Laboratory data

formula	unit cell (lab-measured)
LaNi4.6Al0.4H5	c = 4.207 Å
As14Pt72Zn14 (P4/mmm, powder, TlAsPd5 type)	a = 3.88 Å, c = 7 Å
MgFe2O4 (Fd-3m, spinel, low-temperature form)	a = 8.375 Å
Mn (P4132, β, phase stable 1000-1368 K)	a = 6.36 Å